Laboratory data

Experiment gives InSb (F-43m, zincblende, acceptor, for Ag) a defect level above the valence band of 56 meV.
Experiment gives GaSb (double acceptor, one of two levels, for Ga antisite (Ga on Sb site)) a defect level above the valence band of 80 meV.